Reported measurements

- MnBi6Te10: Néel temperature (measured) 11 K
- Sr2NiTeO6 (nanocrystalline sample): Néel temperature (measured) 35 K
- TbMn2 (cubic): Néel temperature (measured) 40 K
- Mn2GeO4 (Pnma, olivine, highest of three magnetic transitions): Néel temperature (measured) 47 K
- DyCrO3 (Dy sublattice ordering): Néel temperature (measured) 2.16 K
- Co3La2(NO3)12(H2O)24: Néel temperature (measured) 0.181 K
- NiTiO3: Néel temperature (measured) 23.2 K
- YFeO3: Néel temperature (measured) 640 K
- Tm (upper transition, ferromagnetic at lower temperature): Néel temperature (measured) 56 K
- URu2Si2 (spin density wave order): Néel temperature (measured) 17.5 K
- Co0.9Cu0.1Rh2S4 (approximate): Néel temperature (measured) 380 K
- RbFe(MoO4)2: Néel temperature (measured) 4.1 K